Laboratory data

AlMoB (AlMoB type, oC12, for Al-B) by measurement -> bond length 2.25 Å
YPtSb (F-43m, MgAgAs type, for Pt-Sb) by measurement -> bond length 2.831 Å
CaB3O4(OH)3(H2O) (P21, colemanite, ferroelectric, water A, O9A-H96A, for O-H) by measurement -> bond length 0.93 Å
K3UO2F5 (for U-F) by measurement -> bond length 2.24 Å
CoS (P63/mmc, β, NiAs type, for Co-S) by measurement -> bond length 2.33 Å
MnO (Fm-3m, rock-salt, for Mn-O) by measurement -> bond length 2.218 Å
KMg3AlSi3O10(OH)2 (phlogopite, mean, octahedral M2 site, for Mg-O) by measurement -> bond length 2.07 Å
CsCdBr3 (P63mc, three longer bonds of distorted octahedron, for Cd-Br) by measurement -> bond length 2.804 Å
Ti2O3 (R-3c, corundum, nearest cation-cation pair along [001], for Ti-Ti, along c) by measurement -> bond length 2.59 Å
BaSiF6 (R-3m, for Si-F, 180 K) by measurement -> bond length 1.688 Å
CeNi3 (hP24, for Ce-Ce) by measurement -> bond length 3.19 Å
Al3Ba10Ge7 (P63/mcm, for Al-Ge) by measurement -> bond length 2.5 Å
CsCr(SO4)2(H2O)12 (alum, for Cr-O) by measurement -> bond length 1.959 Å
B5H9 (I4mm, tetragonal, for B-H, 158 K) by measurement -> bond length 1.2 Å
Cu0.60V2O5 (Cm, shortest V-O distance, for V-O) by measurement -> bond length 1.51 Å
CaAg2Ge2 (I4/mmm, ThCr2Si2 type, for Ge-Ge) by measurement -> bond length 2.43 Å